Reported measurements

Y(SrBa)Cu2.49Fe0.01(BO3)0.50O5.50 (P4/mmm, polycrystal, species F, fivefold pyramidal Cu(2) site, for Fe, 298 K) | lab-measured | quadrupole splitting 0.66 mm/s
Gd2Fe14B (4c site, for Fe, 85 K) | lab-measured | quadrupole splitting 0.46 mm/s
SrFe9Cr3O19 (4f2 site, paramagnetic, for Fe, 800 K) | lab-measured | quadrupole splitting 0.37 mm/s
Fe6(OH)12SO4(H2O)8 (P-3m1, green rust GR2(SO4), Fe(III) site; about 8 H2O, for Fe, 77 K) | lab-measured | quadrupole splitting 0.44 mm/s
FeS2 (Pnnm, marcasite, for Fe, 300 K) | lab-measured | quadrupole splitting 0.507 mm/s
SnF2 (for Sn, 77 K) | lab-measured | quadrupole splitting 1.67 mm/s
(Ca0.98Na0.03)(Mg0.68Al0.16Fe0.10Ti0.04)(Si1.77Al0.23)O6 (C2/c, powder, diopside, Fe2+, average of distribution, for Fe, 125 K) | lab-measured | quadrupole splitting 2.4 mm/s
Fe0.9Mn0.1PO4 (η (heterosite-like), paramagnetic doublet, for Fe, 107 K) | lab-measured | quadrupole splitting 1.5 mm/s
Ba3FeO5 (for Fe, 78 K) | lab-measured | quadrupole splitting 0.39 mm/s